[experimental] Mn3CuN: unit cell = a = 3.906 Å